{"formula": "La (298 K)", "source": "measured", "density [g/cm³]": 6.12}
{"formula": "K2Al2O4(H2O)3 (298 K)", "source": "measured", "density [g/cm³]": 2.13}
{"formula": "Ba3NiSb2O9 (P63mc, hexagonal elpasolite)", "source": "measured", "density [g/cm³]": 6.64}
{"formula": "Be3N2 (β, hexagonal, theoretical density)", "source": "measured", "density [g/cm³]": 2.71}
{"formula": "Ca2Al2SiO7 (gehlenite, specific gravity, 298 K)", "source": "measured", "density [g/cm³]": 3.038}
{"formula": "Na2O2 (293 K)", "source": "measured", "density [g/cm³]": 2.55}
{"formula": "NiTh(NO3)6(H2O)8 (P21/c)", "source": "measured", "density [g/cm³]": 2.52}
{"formula": "Cu3(AsO4)2 (P21, lammerite, measured specific gravity)", "source": "measured", "density [g/cm³]": 5.18}